formula, source, density [g/cm³]
"SrBPO5 (trigonal, experimental density)", lab-measured, 3.77
MgFeNbO5 (X-ray density), lab-measured, 4.375
"CdTe (F-43m, sphalerite)", lab-measured, 5.84
"Co3(AsO4)2(H2O)8 (erythrite, printed as specific gravity)", lab-measured, 3
"FeO(OH) (Pnma, goethite)", lab-measured, 4.294
"FeAs2 (Pnnm, loellingite, 298 K)", lab-measured, 7.48
"Bi0.9Ho0.1FeO3 (ceramic, X-ray density, nominal composition, minor impurity phases present)", lab-measured, 8.31
Pd3S (Ama2), lab-measured, 9.58
CaTiO3 (monoclinic), lab-measured, 4.02
"Y3Si3O10(OH) (P21/c, thalenite, X-ray density, natural mineral)", lab-measured, 4.25
Cs4Al4Si9O26(H2O) (pollucite), lab-measured, 2.9
Yb, lab-measured, 6.97
"NaAlCO3(OH)2 (Imma, dawsonite, calculated from X-ray cell)", lab-measured, 2.46
"Cu(UO2)2(PO4)2(H2O)8 (P4/n, metatorbernite, calculated from unit cell)", lab-measured, 3.7
"Cu0.903Zn0.097 (specific gravity, 90 Cu 10 Zn, taken as weight percent, 298 K)", lab-measured, 8.8
"Cu3Pb(OH)(NO3)(SeO3)3(H2O)0.5 (triclinic, calculated from X-ray cell)", lab-measured, 4.76
"AlSb (F-43m, zincblende, solid at the melting point, 1353 K)", lab-measured, 4.18
"Ca3Al2(SiO4)3 (Ia-3d, grossular, natural green grossular)", lab-measured, 3.6
"Bi0.8Pr0.2FeO3 (ceramic, X-ray density, nominal composition, minor impurity phases present)", lab-measured, 8.1
"CaMoO4 (I41/a, powellite)", lab-measured, 4.23
"MnCO3 (R-3c, rhodochrosite, from X-ray cell)", lab-measured, 3.72
"Se (grey, 293 K)", lab-measured, 4.82
"Nb3Br8 (R-3m, β, X-ray density)", lab-measured, 5.404
Tl2Mn(SO4)2(H2O)6 (293 K), lab-measured, 3.685
CaAl2Si2O8 (Ca-feldspar), lab-measured, 2.73
SiO2 (low cristobalite (β-cristobalite in source's naming)), lab-measured, 2.32
"CaFe2(PO4)2(OH) (Pbam, melonjosephite)", lab-measured, 3.615
CeSi2, lab-measured, 5.45
"Mn0.806Ca0.194SiO3 (P-1, rhodonite)", lab-measured, 3.65
LaBr3, lab-measured, 5.2
"C (Fd-3m, diamond, specific gravity of matching liquid)", lab-measured, 3.52
"CuAlTe2 (I-42d, chalcopyrite, 298 K)", lab-measured, 5.47